Measured properties

composition, source, unit cell
"Bi1.67Ni0.75Nb1.50O7 (Fd-3m, pyrochlore)", experimental, a = 10.535 Å
"TiO2 (I41/amd, anatase)", experimental, "a = 3.784 Å, c = 9.514 Å"
"Cd76Ca13 (Pa-3, 2/1 approximant, Tsai-type)", experimental, a = 25.339 Å
"Be3N2 (P63/mmc, hexagonal high-temperature form)", experimental, "a = 2.841 Å, c = 9.693 Å"
Eu2Ba6Ga16Si30 (type I clathrate), experimental, a = 10.437 Å
DyIrGe2 (YIrGe2 type), experimental, "a = 4.256 Å, b = 15.93 Å, c = 8.815 Å"
"Ni3Al0.5Ti0.5 (Pm-3m, L1_2)", experimental, a = 3.568 Å
Gd2Co7H5.9, experimental, "a = 5.199 Å, c = 38.624 Å"